By experiment, one obtains for NiO (compact, not the porous sample, 700 K) a thermal conductivity of 6.28 W/(m K).
By experiment, one obtains for Cu0.71Zn0.29 (373 K) a thermal conductivity of 103.8 W/(m K).
By experiment, one obtains for NH4H2PO4 (I-42d, in the basal plane) a thermal conductivity of 1.26 W/(m K).
By experiment, one obtains for Nb (300 K) a thermal conductivity of 54.5 W/(m K).
By experiment, one obtains for YAlO3 (along b, 101 K) a thermal conductivity of 54.4 W/(m K).
By experiment, one obtains for FeSi (293 K) a thermal conductivity of 10.1 W/(m K).
Measurements on Mg (P63/mmc, hcp, 200 K) yield a thermal conductivity of 159 W/(m K).
By experiment, one obtains for CrN (973 K) a thermal conductivity of 6.8 W/(m K).
Measurements on Mg2Al4Si5O18 (ceramic, cordierite, dense ceramic) yield a thermal conductivity of 3 W/(m K).
By experiment, one obtains for Yb0.2Co4Sb12 (semifilled skutterudite, 298 K) a thermal conductivity of 2.6 W/(m K).
By experiment, one obtains for WSi2 (293 K) a thermal conductivity of 46.6 W/(m K).
Measurements on AlN (P63mc, ceramic, wurtzite, highest measured for ceramic, 298 K) yield a thermal conductivity of 260 W/(m K).
By experiment, one obtains for Al6Si2O13 (mullite, 298 K) a thermal conductivity of 7 W/(m K).
Measurements on Ge0.86Mn0.1Sb0.04Te (lattice part, nominal composition, 298 K) yield a thermal conductivity of 0.91 W/(m K).
By experiment, one obtains for SiC (1000 K) a thermal conductivity of 87.1 W/(m K).
Measurements on SiC (ceramic, sintered, typical grade, 300 to 600 K) yield a thermal conductivity of 90 W/(m K).
By experiment, one obtains for AlN (ceramic, translucent high-conductivity commercial grade) a thermal conductivity of 260 W/(m K).
By experiment, one obtains for Au (at either 0 C or 20 C, 273 to 293 K) a thermal conductivity of 305 W/(m K).
By experiment, one obtains for ThS (298 K) a thermal conductivity of 46 W/(m K).
Measurements on GaAs yield a thermal conductivity of 53 W/(m K).
By experiment, one obtains for ZrO2 (ceramic, sintered, 0% porosity, 2000 K) a thermal conductivity of 2 W/(m K).
Measurements on Pb (373 K) yield a thermal conductivity of 32 W/(m K).
By experiment, one obtains for Cd (along c, 298 K) a thermal conductivity of 83.05 W/(m K).
Measurements on CuFeS2 (lattice part, 298 K) yield a thermal conductivity of 8.42 W/(m K).